## Al2O3 (η)
Experimental results
unit cell: a = 7.9 Å

## SmAlO3 (orthorhombic, Pbnm setting)
Experimental results
unit cell: a = 5.291 Å, b = 5.29 Å, c = 7.474 Å

## SiC (P63mc, 4H)
Experimental results
unit cell: a = 3.07 Å

## V48Fe12Ti15Cr25 (Im-3m, bcc)
Experimental results
unit cell: a = 2.967 Å

## Se (rhombohedral)
Experimental results
unit cell: a = 11.36 Å, c = 4.42 Å

## UBe13 (face-centered cubic)
Experimental results
unit cell: a = 10.256 Å

## Pr3BiTi3O12
Experimental results
unit cell: a = 5.375 Å, b = 5.375 Å, c = 32.8 Å

## Mo3C2 (η (hexagonal), quenched from melt, 40 at.% total C)
Experimental results
unit cell: a = 3.02 Å, c = 14.7 Å

## IrSn2 (Fm-3m, fluorite, 298 K)
Experimental results
unit cell: a = 6.34 Å

## YbP5O14 (monoclinic II)
Experimental results
unit cell: a = 12.83 Å, b = 12.676 Å, c = 12.337 Å

## Tl0.8Co3FeSb12 (Im-3, skutterudite)
Experimental results
unit cell: a = 9.112 Å

## Li1.3Al0.3Sn0.1Ti1.6(PO4)3 (R-3c, powder, NASICON-type, nominal composition, minor AlPO4 impurity)
Experimental results
unit cell: a = 8.515 Å, c = 20.884 Å